compound	unit cell (experimental)
SmRu3B2 (P6/mmm, hexagonal CeCo3B2 type)	a = 5.51 Å
Ga0.49In0.51P	a = 5.65 Å